Experimental results

| composition | standard entropy [J/(mol K)], measured |
|---|---|
| Al2O3 (298 K) | 50.9 |
| Ni(IO3)2 (298 K) | 213.1 |
| As2O3 (Fd-3m, arsenolite, 298 K) | 107.1 |
| BaCl2 (298 K) | 124 |
| ZnS (sphalerite, 298.15 K) | 57.7 |
| Co2P (rhomb, 298 K) | 77.4 |
| Tm (hcp, 298 K) | 74 |
| Na3VO4 (hexagonal, 298 K) | 190.1 |
| Sr(BrO3)2(H2O) (298 K) | 280.33 |
| CuFeO2 (298 K) | 88.88 |
| Ca2Mg5Si8O22(OH)2 (tremolite, 298.15 K) | 551.15 |
| PbClF (298 K) | 121.8 |
| Mg2Si | 75 |
| Fe2B (298 K) | 56.55 |
| SrCO3 (298 K) | 97 |
| GeSb8Te13 (layered tetradymite-like, silver-saturated, extrapolated from 455-505 K, 298 K) | 1051.8 |
| Na2CrO4 (298 K) | 177 |
| Li2O (cubic, 298.15 K) | 37.6 |
| Rh (298 K) | 31.51 |
| SrS (cubic, 298 K) | 68.2 |
| Pr2O3 (298.15 K) | 155.6 |
| Ba (298.15 K) | 62.47 |
| NaBH4 (I) | 101.4 |
| Cu2O (298 K) | 92.6 |